Experimental results

Task: give the experimental result for SiO2 (quartz, 298 K).
Answer: shear modulus 46.7 GPa

Task: give the experimental result for Au.
Answer: shear modulus 29 GPa

Task: give the experimental result for Tm (P63/mmc, hcp, 300 K).
Answer: shear modulus 30.5 GPa

Task: give the experimental result for Zn (polycrystal, hcp).
Answer: shear modulus 39.5 GPa

Q: What shear modulus has been measured for Pb?
A: 5.38 GPa.

Q: What shear modulus has been measured for Al (minimum over crystal directions)?
A: 24.1 GPa.

Q: What shear modulus has been measured for Nb (cubic, 298 K)?
A: 36.94 GPa.

Q: What shear modulus has been measured for Au (approximate)?
A: 28 GPa.

Q: What shear modulus has been measured for Al (Voigt average from single-crystal elastic constants)?
A: 26.5 GPa.

Task: give the experimental result for C60 (Fm-3m, fcc, 298 K).
Answer: shear modulus 4.85 GPa

Q: What shear modulus has been measured for Ba?
A: 4.86 GPa.

Task: give the experimental result for SrO (polycrystal, cubic, isotropic average from single-crystal data, 293 K).
Answer: shear modulus 59 GPa

Q: What shear modulus has been measured for TeO2 (tetragonal, Hill average from single-crystal constants, 298 K)?
A: 20.15 GPa.

Q: What shear modulus has been measured for ZrSiO4 (zircon, metamict, metamict (radiation-damaged), Hill average from single-crystal elastic constants, 298 K)?
A: 92.24 GPa.

Q: What shear modulus has been measured for Zn (averaged experimental value referred to 0 K, 0 K)?
A: 44.82 GPa.

Task: give the experimental result for Fe (polycrystal).
Answer: shear modulus 79.979 GPa

Q: What shear modulus has been measured for Y?
A: 25.8 GPa.

Q: What shear modulus has been measured for Mn2SiO4 (olivine, Hill average of single-crystal constants, 298 K)?
A: 54.6 GPa.

Task: give the experimental result for Mg2SiO4 (spinel, VRH aggregate from single-crystal moduli, 298 K).
Answer: shear modulus 119 GPa

Q: What shear modulus has been measured for Th (polycrystal, approximate value, 298 K)?
A: 31.38 GPa.

Task: give the experimental result for CaCO3 (calcite, isotropic polycrystal average).
Answer: shear modulus 32 GPa

Task: give the experimental result for Sn (β, maximum over directions, along 45.7 deg from c in prism plane type II).
Answer: shear modulus 17.85 GPa

Task: give the experimental result for Zr (P63/mmc, hcp).
Answer: shear modulus 34.1 GPa

Task: give the experimental result for Sb.
Answer: shear modulus 19.3 GPa